| composition | resistivity [μΩ cm], experimental |
|---|---|
| Ti (alpha, hexagonal, commercially pure, 293 K) | 50 |
| Li (293 K) | 9.4 |
| Fe (99.99% pure, 298 K) | 9.7 |
| Cu0.955Ge0.045 (annealed at 980 C for 24 h, 273 K) | 17 |
| Fe79B16Si5 (amorphous) | 135 |
| CuZn (β, ordered, approximate, read from composition curve, 298 K) | 4 |
| Fe (99.98% purity, 293 K) | 10 |
| C36K (stage 3 graphite intercalation compound, in the basal plane) | 5.9 |
| Zn (pure, 291 K) | 6.1 |
| Cu0.157Pd0.843 (293 K) | 30 |
| Ti (bulk value) | 40 |
| La (273 K) | 67 |